Measured properties

[measured] SnSe (undoped, layered orthorhombic, along bc plane, 298 K): hole mobility = 250 cm²/(V s)
[measured] SiC (P63mc, film, 1e+16 carriers per cm³, 4H, p-type epitaxial layer, in the basal plane, Hall, 300 K): hole mobility = 115 cm²/(V s)
[measured] Hg0.72Cd0.28Te (film, 4e+15 carriers per cm³, p-type, arsenic-doped MOCVD epitaxial layer, Hall, 77 K): hole mobility = 320 cm²/(V s)
[measured] PbTe (77.4 K): hole mobility = 17000 cm²/(V s)
[measured] Si (amorphous, 298 K): hole mobility = 0.005 cm²/(V s)
[measured] Cd0.995Ag0.005Cr2Se4 (Fd-3m, spinel, p-type, Ag-doped, Hall, 300 K): hole mobility = 18 cm²/(V s)
[measured] ZnGeP2 (I-42d, 1e+10 carriers per cm³, chalcopyrite, Cu-doped, p-type, Hall, 300 K): hole mobility = 13 cm²/(V s)
[measured] IrSb3 (Im-3, 1.1e+19 carriers per cm³, skutterudite, p-type, 298 K): hole mobility = 1320 cm²/(V s)